Measured properties

KBr (low-temperature range, from 673 K, for Br) by measurement -> activation energy of diffusion 1.49 eV
Pt (for Pt) by measurement -> activation energy of diffusion 2.8664 eV
Pb (starting concentration 2 at% Sn, for Sn, 518 to 573 K) by measurement -> activation energy of diffusion 1.0321 eV
V (bcc, low hydrogen concentration, for H) by measurement -> activation energy of diffusion 0.05 eV
Si (amorphous, film, hydrogenated a-Si:H, about 14 at.% H, for H) by measurement -> activation energy of diffusion 1.49 eV
Fe (α (bcc), interstitial diffusion, for C) by measurement -> activation energy of diffusion 0.83 eV
Si (substitutional Au, for Au) by measurement -> activation energy of diffusion 2.04 eV
Fe (Im-3m, α, solid solution, for Si, 1473 to 1623 K) by measurement -> activation energy of diffusion 2.0815 eV
Nb (below about the Debye temperature, for H) by measurement -> activation energy of diffusion 0.068 eV
InSb (for S, 633 to 773 K) by measurement -> activation energy of diffusion 1.4 eV
Ag (for Ag) by measurement -> activation energy of diffusion 1.91 eV
Ni (Fm-3m, fcc, lattice self-diffusion, for Ni) by measurement -> activation energy of diffusion 2.88 eV
Pt (14.9 at.% Ni alloy, for Ni, 1316 to 1674 K) by measurement -> activation energy of diffusion 1.869 eV
AgI (β, for I, 353 to 413 K) by measurement -> activation energy of diffusion 0.29 eV
Ag (mono-vacancy contribution, from analysis of several experimental data sets, for Ag) by measurement -> activation energy of diffusion 1.77 eV
Ag (self-diffusion, for Ag) by measurement -> activation energy of diffusion 1.9384 eV
PbCl2 (for Pb, 453 to 543 K) by measurement -> activation energy of diffusion 1.65 eV
Fe (γ, 0-20 wt% Mn, carbon-free, for Mn, 1223 to 1723 K) by measurement -> activation energy of diffusion 2.862 eV
KAlSi3O8 (orthoclase, for Rb, 773 to 1073 K) by measurement -> activation energy of diffusion 3.17 eV
PbI2 (for I) by measurement -> activation energy of diffusion 0.4033 eV
Si (for H, 673 to 773 K) by measurement -> activation energy of diffusion 0.56 eV
Pd (from jump frequency, above 100 K, for H) by measurement -> activation energy of diffusion 0.23 eV
Si (for Er) by measurement -> activation energy of diffusion 2.9 eV
Nb (bcc, dilute limit, middle of three temperature ranges, for H) by measurement -> activation energy of diffusion 0.106 eV
KF (anion vacancy component, for F, 470 to 1090 K) by measurement -> activation energy of diffusion 1.35 eV
SiO2 (amorphous, film, approximate, under applied electric field, N2 ambient, for Ag, 548 to 638 K) by measurement -> activation energy of diffusion 1.24 eV
Fe (bcc, for N) by measurement -> activation energy of diffusion 0.79391 eV
NaCl (vacancy-pair contribution, for Na) by measurement -> activation energy of diffusion 1.96 eV
GaAs (rapid thermal processing, no As overpressure, for Sn, 1123 to 1273 K) by measurement -> activation energy of diffusion 2.3 eV
Fe (austenite (γ), for B) by measurement -> activation energy of diffusion 0.91065 eV
Hg0.8Cd0.2Te (slow component, independent of Hg pressure, for Cd, 623 to 773 K) by measurement -> activation energy of diffusion 1.65 eV
Si (intrinsic doping, inert N2 ambient, for P, 1373 to 1573 K) by measurement -> activation energy of diffusion 3.69 eV